According to lab measurements, Ni3C (298 K) has a density of 8 g/cm³.
In the laboratory, MgO (360 K) shows a density of 3.6 g/cm³.
In the laboratory, B (yellow crystals) shows a density of 2.3 g/cm³.
According to lab measurements, NaIO4(H2O)3 (R3, trigonal) has a density of 3.2 g/cm³.
In the laboratory, K2Pb(SO4)2 (R-3m, palmierite, specific gravity) shows a density of 4.3 g/cm³.
In the laboratory, Pd (film, electroless deposit from hydrazine bath, min. 99.4% Pd) shows a density of 12 g/cm³.
According to lab measurements, Si (Fd-3m, diamond cubic, 400 K) has a density of 2.3 g/cm³.
According to lab measurements, SiO2 (amorphous, film, thermal oxide, high-pressure steam) has a density of 2.3 g/cm³.
According to lab measurements, CsI (cubic, Tl-doped) has a density of 4.5 g/cm³.
In the laboratory, Ag2SO4 shows a density of 5.4 g/cm³.
In the laboratory, BeI2 (calculated (X-ray) density) shows a density of 4.4 g/cm³.
According to lab measurements, NaCdSbS3 (monoclinic, X-ray density) has a density of 4.2 g/cm³.
In the laboratory, ScB12 (tetragonal, theoretical density from lattice) shows a density of 2.9 g/cm³.
According to lab measurements, Fe (soft iron) has a density of 7.8 g/cm³.
According to lab measurements, Pb3As4S9 (P-1, baumhauerite) has a density of 5.3 g/cm³.
According to lab measurements, SiO2 (low cristobalite (tetragonal)) has a density of 2.3 g/cm³.